Values from experiment

compound & method & formation enthalpy [kJ/mol] \\
\hline
CaFeSi2O6 (C2/c, hedenbergite, 298 K) & experiment & -2850 \\
RbF (298 K) & experiment & -558 \\
SnF2 (monoclinic) & experiment & -649 \\
RbBr (Fm-3m, NaCl type, 298 K) & experiment & -391 \\
PbSiO3 (298 K) & experiment & -1140 \\
PbS (298 K) & experiment & -98 \\
Be(OH)2 (amorphous) & experiment & -892 \\
V2O3 (karelianite, 298 K) & experiment & -1220 \\